Reported measurements

composition	Debye temperature (measured) [K]
TaC (powder, bulk particles about 300 nm in size, diffraction, 7 to 273 K)	489
Hg (solid, high-temperature value, from half the Debye temperature up to it, calorimetric)	95
Os (polycrystal, at absolute zero, calorimetric)	467
Ti2O3 (calorimetric, 3 to 15 K)	672
SiO2 (amorphous, fused quartz, elastic)	496
SnSe (orthorhombic distorted rock salt, 300 K)	188
ZrNi2Al (Heusler)	276
Na (limit as T approaches 0 K)	158
Fe (Debye fit near T = 0.3 theta, calorimetric)	460
CsBr (Pm-3m, CsCl type, elastic)	136
YBa2Cu3O6.9 (calorimetric)	340
Fe (α (bcc))	420
Co (from specific heat at T near half the Debye temperature, calorimetric)	440
V3Sn (Pm-3n, A15)	347
Pb (Debye-function fit to heat capacity data, calorimetric)	88
CaO (elastic, 1200 K)	619
Ag (average over temperature range, calorimetric)	215
Ge (Fd-3m, diamond, low-temperature value, electronic part subtracted, calorimetric)	378
PdH	220
GaN (P63mc, wurtzite, for T > 100 K)	700
Zn (P63/mmc, hcp, low-temperature limit (0 K), calorimetric)	327
Zr0.92Y0.16O2.08 (Fm-3m, fluorite, Hill average of single-crystal elastic constants, elastic, 273 K)	553.5
Ti (from integration over measured phonon spectrum)	360
Cu (fcc, from elastic data, elastic)	365
Te (low-temperature limit, near 0 K, calorimetric)	153
V (moderate-temperature value)	390
Mg (effective value at T near half the Debye temperature, calorimetric)	330
MoS2 (from heat capacity near T = half theta, calorimetric)	290
MoC0.54 (α, rhombic, calorimetric)	473
Cr (Im-3m, bcc, from specific heat between θ/2 and θ, calorimetric)	480
Fe (fitted to heat capacity near half the Dulong-Petit value, calorimetric)	420
Na (calorimetric, 0 K)	157